Values from experiment

Q: What refractive index has been measured for PbMoO4 (at 633 nm, in the basal plane)?
A: 2.39.

Task: give the experimental result for CaMnSiO4 (Pnma, at 589 nm, glaucochroite, middle principal value).
Answer: refractive index 1.723

Q: What refractive index has been measured for MnSiO3 (at 589 nm, rhodonite, least principal value)?
A: 1.73.

Q: What refractive index has been measured for PbCO3 (Pnma, at 636.4 nm, cerussite, least principal value)?
A: 1.7928.

Q: What refractive index has been measured for InSb (undoped, high-frequency value from analysis of infrared reflectivity)?
A: 3.96.

Q: What refractive index has been measured for PbO2 (P42/mnm, at 671 nm, plattnerite, in the basal plane)?
A: 2.3.

Q: What refractive index has been measured for SbTaO4 (Pna21, at 589 nm, stibiotantalite, natural mineral, middle principal value)?
A: 2.404.

Task: give the experimental result for Au (at 480 nm, 298 K).
Answer: refractive index 1.24

Task: give the experimental result for Si (at 364 nm, approximate value).
Answer: refractive index 6.5

Task: give the experimental result for FeCr2O4 (Fd-3m, at 671 nm, chromite).
Answer: refractive index 2.1

Q: What refractive index has been measured for ZnS (at 589 nm, uniaxial, in the basal plane)?
A: 2.356.

Task: give the experimental result for SiO2 (at 589 nm, low-temperature quartz, mean index).
Answer: refractive index 1.547